Experimental results

| compound | unit cell, lab-measured |
|---|---|
| Mg(OH)2 (P-3m1, brucite) | a = 3.13 Å, c = 4.74 Å |
| Sr2MnGaO5.41 (monoclinic anion-ordered superstructure cell) | a = 10.813 Å, b = 8.019 Å, c = 8.486 Å |
| Fe0.5Ni0.5Sb3 (skutterudite) | a = 9.09 Å |
| K7.2Sm3.6(SO4)9 (powder, monoclinic, unique axis c) | a = 13.433 Å, b = 18.144 Å, c = 13.421 Å |
| Ca2NaAl2(PO4)2F4(OH)(H2O)2 (morinite) | a = 9.454 Å, b = 10.692 Å, c = 5.444 Å |
| BN (cubic (fcc)) | a = 3.615 Å |
| Rb2NaYCl6 (tetragonal elpasolite) | a = 10.566 Å, c = 10.633 Å |
| Zr0.9Ce0.1O2 (monoclinic, hydrothermally treated at 1400 C) | a = 5.188 Å, b = 5.23 Å, c = 5.364 Å |